The conduction band of Cs2Nb4O11 lies 3.7 eV above its valence band.

Cs4GeP4S12 exhibits an energy gap of 3.1 eV.

Cs2SnAs2Se9 has an energy gap of around 1.45 eV.

For Cs2BiAgCl6, the energy gap is 2.77 eV.

With an energy gap of 2.45 eV, Cs2Cd3Te4 is a semiconductor.

CsZnErTe3 is a semiconductor with an energy gap of 2.12 eV.